Measured properties

Measurements on Ca (291 K) yield a heat capacity of 25 J/(mol K).
By experiment, one obtains for As a heat capacity of 25 J/(mol K).